Reported measurements

Q: What refractive index has been measured for CaCO3(H2O)6 (at 589 nm, ikaite, approximate, greatest principal value)?
A: 1.545.

Q: What refractive index has been measured for Ca4(PO4)2O (P21, at 589 nm, monoclinic (hilgenstockite), greatest principal value)?
A: 1.65.

Task: give the experimental result for MgF2 (at 589 nm, tetragonal, least principal value).
Answer: refractive index 1.378

Task: give the experimental result for Lu2SiO5 (doped with 0.22% Ce).
Answer: refractive index 1.82

Q: What refractive index has been measured for NiCl2(H2O)6 (at 589 nm, middle principal value)?
A: 1.57.

Task: give the experimental result for K2Cr2O7 (at 589 nm, triclinic, anisotropic crystal).
Answer: refractive index 1.738

Task: give the experimental result for Re (at 472 nm, bulk).
Answer: refractive index 3

Task: give the experimental result for CaMoO4 (at 643.85 nm, in the basal plane, 292.65 K).
Answer: refractive index 1.9703

Task: give the experimental result for MgCa(SiO3)2 (at 589 nm, greatest principal value).
Answer: refractive index 1.7024

Q: What refractive index has been measured for Tl3AsS4 (at 633 nm)?
A: 2.825.

Task: give the experimental result for Nb2O5 (at 632.8 nm, H).
Answer: refractive index 2.6

Q: What refractive index has been measured for ZnTe (film, at 550 nm, crystalline film)?
A: 2.8.

Q: What refractive index has been measured for Be3Al2Si6O18 (at 589 nm, beryl, natural emerald, trace Cr, Emmaville Australia, along c)?
A: 1.57.

Q: What refractive index has been measured for InAs (at 696.5 nm)?
A: 3.839.

Q: What refractive index has been measured for Si3N4 (amorphous, film, at 633 nm, low-pressure CVD on oxidised Si)?
A: 1.98.

Q: What refractive index has been measured for AlAs (at 3500 nm)?
A: 2.868.

Q: What refractive index has been measured for BeSO4(H2O)4 (at 486 nm, along c)?
A: 1.4367.

Q: What refractive index has been measured for KI (at 589 nm, cubic, 298 K)?
A: 1.677.

Q: What refractive index has been measured for TiO2 (P42/mnm, rutile, visible light, in the basal plane, 300 K)?
A: 2.6.

Q: What refractive index has been measured for Mg2B2O5 (at 589 nm, suanite, greatest principal value)?
A: 1.67.

Task: give the experimental result for Ca5(SiO4)2CO3 (P21/c, at 589 nm, paraspurrite, middle principal value).
Answer: refractive index 1.672

Task: give the experimental result for MgF2 (film, at 550 nm, coating material, approximate wavelength (visible)).
Answer: refractive index 1.38

Task: give the experimental result for Ca5(SiO4)2(CO3) (P21/c, at 589 nm, spurrite, greatest principal value).
Answer: refractive index 1.676

Task: give the experimental result for Ca2SiB5O9(OH)5 (at 589 nm, howlite, Nova Scotia specimen, greatest principal value).
Answer: refractive index 1.605